Values from experiment

compound & method & unit cell \\
\hline
GdNi4Au (F-43m, MgSnCu4 type) & experiment & a = 7.14 Å \\
Ta2PdS6 & experiment & a = 9.96 Å, b = 3.27 Å, c = 11.7 Å \\
KH2PO4 (orthorhombic ferroelectric, 116 K) & experiment & a = 10.44 Å, b = 10.53 Å, c = 6.9 Å \\
Yb0.83Fe4Sb12 (filled skutterudite) & experiment & a = 9.15 Å \\